Reported measurements

formula & method & activation energy of diffusion [eV] \\
\hline
GaP (F-43m, zincblende, negative muonium, Ga tetrahedral site, for Mu) & experiment & 0.73 \\
Al (0-10 at% Ag, for Ag, 673 to 873 K) & experiment & 1.2 \\
HfO2 (ceramic, monoclinic, tracer diffusion in bulk, approximate, for O) & experiment & 0.5 \\
Pb (for Pb) & experiment & 1.1 \\
CaCO3 (R-3c, calcite, for Pb, 713 to 923 K) & experiment & 1.2 \\
Fe (Im-3m, bcc, for C) & experiment & 0.83 \\
MgO (for O) & experiment & 3.6 \\
GaSb (for Cd) & experiment & 0.72 \\
CdTe (for P, 873 to 1173 K) & experiment & 2 \\
GaAs (for Au) & experiment & 1 \\
Nb (for Nb, 1803 to 2393 K) & experiment & 4.3 \\
MoSi2 (vacuum siliconizing of Mo, for Si) & experiment & 2.5 \\
Al (for Zn) & experiment & 1.2 \\
Be (ceramic, ceramic Be, for Ni, 1173 to 1473 K) & experiment & 2.4 \\
Zr (Im-3m, β, for C, 1173 to 1533 K) & experiment & 1.2 \\
Bi2O3 (pseudocubic (tetragonal), for Bi, 983 to 1053 K) & experiment & 2 \\
Si (substitutional carbon, for C) & experiment & 3 \\
Cu (mono-vacancy contribution, from analysis of several experimental data sets, for Cu) & experiment & 2.1 \\
Nb (for D, 190 to 330 K) & experiment & 0.12 \\
GaAs (low concentration limit, average D, for Cd) & experiment & 2.8 \\
Li2SO4 (fcc, for Ag) & experiment & 0.3 \\
KBr (for Br, 673 to 973 K) & experiment & 2.6 \\
Ge (for Sb) & experiment & 2.4 \\
Ta (Im-3m, bcc, for N) & experiment & 1.6 \\
Ta (bcc, mean of literature values, for H) & experiment & 0.2 \\
Nb (for Ni, 1433 to 2168 K) & experiment & 2.7 \\
Si (gallium-doped silicon powder source, for Ga, 1173 to 1323 K) & experiment & 3.9 \\
SiC (fast mechanism, for Be) & experiment & 3.1 \\
Mo (Im-3m, bcc, for Mo) & experiment & 5 \\
Fe (alpha, for C) & experiment & 0.87 \\
Ge (interstitial diffusion, for Li) & experiment & 0.5 \\
Pd (α, for D, 293 to 373 K) & experiment & 0.22 \\